| composition | microindentation hardness [kgf/mm²], measured |
|---|---|
| CeSi | 628 |